Experimental results

composition & method & density [g/cm³] \\
\hline
VC (NaCl type) & experiment & 5.649 \\